## Na (cubic, 293 K)
Experimental results
density: 0.97 g/cm³

## (NH4)2SiF6 (Fm-3m, cryptohalite, from X-ray cell)
Experimental results
density: 2 g/cm³